Values from experiment

composition, source, elastic constant C11 [GPa]
"Al (adiabatic, 373 K)", measured, 108.2
Al68.7Pd21.7Mn9.6 (quasicrystal), measured, 216
"C (Fd-3m, diamond)", measured, 1100
"Hg3In2Te6 (P-43m, 77 K)", measured, 43.3